Laboratory data

Experiment gives SiC (ceramic, pressureless sintered) a Poisson's ratio of 0.16.
Experiments find that Mo (cubic, 298 K) has a Poisson's ratio of 0.2935.
Experiments find that BeO (ceramic, typical value) has a Poisson's ratio of 0.25.
Experiment gives Fe (bcc) a Poisson's ratio of 0.29.
Experiment gives CsBr (polycrystal, Hill average computed from single-crystal elastic constants, 260 K) a Poisson's ratio of 0.262.
Experiment gives Al2O3 (ceramic, 99.5% purity) a Poisson's ratio of 0.23.
Experiments find that SrSO4 (celestite, isotropic polycrystalline average) has a Poisson's ratio of 0.38.
Experiments find that Al6Si2O13 (ceramic, mullite, void-free value, corrected for porosity) has a Poisson's ratio of 0.28.